Experimental results

compound & method & unit cell \\
\hline
BiTeI (CdI2 type) & experiment & a = 4.31 Å, c = 6.83 Å \\
Am3Se4 (I-43d, Th3P4 type) & experiment & a = 8.782 Å \\
Na2RbC60 (fcc above 313 K) & experiment & a = 14.028 Å \\
Ti (Im-3m, β (bcc), 1200 K) & experiment & a = 3.33 Å \\
LaNi5 (P6/mmm, powder, CaCu5 type, secondary phase in two-phase alloy) & experiment & a = 5.031 Å, c = 3.982 Å \\
AgInSe2 (I-42d, chalcopyrite) & experiment & a = 6.091 Å, c = 11.712 Å \\
Cs4Sn2Se6 (monoclinic) & experiment & a = 14.634 Å, b = 7.472 Å, c = 12.821 Å \\
AlP (300 K) & experiment & a = 5.451 Å \\
Cs2O (R-3m, anti-CdCl2 type) & experiment & a = 4.256 Å, c = 18.99 Å \\
SnO (P4/nmm, litharge type (B10)) & experiment & a = 3.793 Å \\
TiO (face-centred cubic) & experiment & a = 4.18 Å \\
(NH4)2Pr(NO3)5(H2O)4 (C2/c setting) & experiment & a = 11.047 Å, b = 8.928 Å, c = 17.875 Å \\